Laboratory data

## Al0.2529Ni0.7471 (polycrystal, for Ni, 1173 to 1573 K)
Experimental results
activation energy of diffusion: 72.4 kcal/mol

## Au (for Co)
Experimental results
activation energy of diffusion: 42 kcal/mol

## Zr (β, chemical diffusion, 0-41 at.% H, for H, 1033 to 1283 K)
Experimental results
activation energy of diffusion: 8.32 kcal/mol

## Co0.8Ni0.2 (polycrystal, paramagnetic region, for Co, 1363 to 1519 K)
Experimental results
activation energy of diffusion: 71 kcal/mol

## Li (normal isotopic composition, for Au, 318 to 423 K)
Experimental results
activation energy of diffusion: 10.99 kcal/mol

## Cu (Fm-3m, fcc, for Cu, 971 to 1334 K)
Experimental results
activation energy of diffusion: 50.5 kcal/mol

## AgAl11O17 (P63/mmc, β-alumina, for Ag, in the basal plane, 298 to 673 K)
Experimental results
activation energy of diffusion: 4.05 kcal/mol

## W (β, chemical diffusion, 2 at% Pt, from higher temperatures, for Pt, 1573 to 2016 K)
Experimental results
activation energy of diffusion: 139 kcal/mol

## U0.9Zr0.1 (polycrystal, for U, 1073 to 1313 K)
Experimental results
activation energy of diffusion: 22 kcal/mol

## Co (polycrystal, paramagnetic region, for Ni, 1465 to 1570 K)
Experimental results
activation energy of diffusion: 60.2 kcal/mol

## Ag0.64Cd0.36 (polycrystal, for Cd, 803 to 1043 K)
Experimental results
activation energy of diffusion: 32.86 kcal/mol

## Al (for Mn, 733 to 933 K)
Experimental results
activation energy of diffusion: 50.4 kcal/mol

## Au0.98Pt0.02 (chemical interdiffusion, for Pt, 1198 to 1328 K)
Experimental results
activation energy of diffusion: 54.6 kcal/mol

## Cu0.454Ni0.546 (polycrystal, for Cu, 1258 to 1483 K)
Experimental results
activation energy of diffusion: 60.3 kcal/mol

## Bi2Te3 (C33, for Ag, along c, 573 to 773 K)
Experimental results
activation energy of diffusion: 27 kcal/mol

## Li (polycrystal, for Pb, 401 to 443 K)
Experimental results
activation energy of diffusion: 25.21 kcal/mol

## Ti (β, interdiffusion, 2.0 at.% Al, for Al, 1256 to 1523 K)
Experimental results
activation energy of diffusion: 21.9 kcal/mol

## Cr0.1Ni0.9 (polycrystal, for Ni, 1313 to 1548 K)
Experimental results
activation energy of diffusion: 70.2 kcal/mol

## Cr0.378Ni0.622 (polycrystal, 35 wt% Cr, for Cr, 1223 to 1633 K)
Experimental results
activation energy of diffusion: 58.6 kcal/mol

## Zr0.9898Ta0.0102 (for Zr, 1173 to 1473 K)
Experimental results
activation energy of diffusion: 26.5 kcal/mol

## TiO2 (P42/mnm, rutile, for Ti)
Experimental results
activation energy of diffusion: 59.9 kcal/mol

## Al (for Al, 673 to 883 K)
Experimental results
activation energy of diffusion: 34.5 kcal/mol

## Nb (intrinsic diffusion coefficient, for Mo)
Experimental results
activation energy of diffusion: 131.2 kcal/mol

## Na2Si2O5 (amorphous, glass, self-diffusion, for Na, 493 to 673 K)
Experimental results
activation energy of diffusion: 16.3 kcal/mol